composition, source, transition pressure [GPa]
"Zn41Sb59 (amorphous, amorphous semiconductor, to amorphous semimetal)", experimental, 6
KN3, experimental, 15.5
"AgNO3 (III-IV transition, 473 K)", experimental, 3.6481
KN3, experimental, 19
"Ge (semiconducting, to metallic phase)", experimental, 10
"GaP (semiconductor to metallic phase, 298 K)", experimental, 22
"Gd (hP4, to c (cubic close-packed))", experimental, 26
"CaSiO3 (wollastonite, to walstromite structure, approximate)", experimental, 3
"AgI (I-II phase boundary, 369.3 K)", experimental, 0.29
"SrZrO3 (orthorhombic perovskite, to cubic)", experimental, 25
"Rb (Rb IV, to Rb V (tetragonal, Cs IV type), approximate, 298 K)", experimental, 20
"TiO2 (P42/mnm, rutile, shock-induced, to dense high-pressure phase (fluorite-like suggested), along [100])", experimental, 13.7
"Ge (Fd-3m, diamond, to beta-Sn structure, approximate)", experimental, 10
"S (orthorhombic, to monoclinic, 298 K)", experimental, 5.3
"SiO2 (quartz, to coesite, 1473 K)", experimental, 3.2
"H2O (ice I, to ice III, at triple point with liquid, 251.15 K)", experimental, 0.2115
"Hg0.972Co0.028S (F-43m, sphalerite, to cinnabar, onset, approximate; complete at about 2.2 GPa, 298 K)", experimental, 0.7
"InAs (F-43m, cF8, F-43m, to InAs II (cF8, Fm-3m))", experimental, 7
YbSe (isostructural (isomorphic) transition), experimental, 15
"Xe (complex hcp intermediate, to hcp, approximate value)", experimental, 75
RbCl (273 K), experimental, 0.55
"Ca (oC8 (Ca-V), to oP4 (Ca-VI), 298 K)", experimental, 158
"GaP (semiconductor-metal transition, 298 K)", experimental, 22
"InN (P63mc, wurtzite, to rock-salt (NaCl), on loading)", experimental, 10
"Ho (Fm-3m, cF4-Cu type, to hR24-Pr type, 298 K)", experimental, 58
"CsMnO4 (II, to III, 373 K)", experimental, 3.87
"Ba (host-guest structure like Sr-V, to hcp)", experimental, 48
"Pr (hR24, to oI16)", experimental, 13.7
"Bi (I, to Bi II)", experimental, 2.5
"H2O (Pn-3m, ice VII, to ice X (proton symmetrization))", experimental, 60
"Fe (Im-3m, α (bcc), to hcp Fe)", experimental, 13
"Fe3O4 (magnetite, to high-pressure magnetite polymorph, approximate, 298 K)", experimental, 25